Measured properties

## Ag (Fm-3m, fcc, 600 K)
Lab-measured results
elastic constant C12: 88 GPa